[experimental] NaEr(MoO4)2 (I41/a, scheelite): unit cell = a = 5.18 Å, c = 11.27 Å
[experimental] TlCl (Pm-3m): unit cell = a = 3.84 Å
[experimental] Co2TiGa (298 K): unit cell = a = 5.85 Å
[experimental] RbCaF3 (Pm-3m, powder, cubic perovskite): unit cell = a = 4.45 Å